Measured properties

formula, source, Schottky barrier for electrons [eV]
"Si (n-type, before silicide formation, with Pt, 298 K)", measured, 0.9
"SrTiO3 ((001) face, n-type, 0.01 wt% Nb-doped, with SrRuO3, 298 K)", measured, 1.47
"Si (n-type, unreacted Ti contact, with Ti)", measured, 0.52
"GaAs ((110) face, 1e+17 carriers per cm³, n-type, metal deposited as preformed clusters, Fermi level below CBM, with Ag)", measured, 0.32
"Al0.15Ga0.85N (film, 1e+17 carriers per cm³, with Ni)", measured, 1.28
"GaAs (n-type, with ErAs)", measured, 0.84
"GaAs (n-type, HCl:H2O cleaned, as-deposited contact, with Cr)", measured, 0.73
"Si (n-type; average where reported values spread, with Pt, 300 K)", measured, 0.9
GaAs (with W), measured, 0.67
"Al0.15Ga0.85N (n-type, with Ni)", measured, 1.26
"SiC (P63mc, (0001) face, 6H, n-type, ex-situ cleaned, with Au)", measured, 1.4
"InP (epitaxial contact, As-stabilized surface, with Ag)", measured, 0.38
"CdS (vacuum cleaved, with Ag, 300 K)", measured, 0.58
"SiC (n-type, highest reported value, with Co, 300 K)", measured, 1.4
"Si ((001) face, n-type, laterally homogeneous barrier, extrapolated from effective barrier height versus ideality factor, with Au)", measured, 0.83
"GaAs ((100) face, n-type, with Fe)", measured, 0.8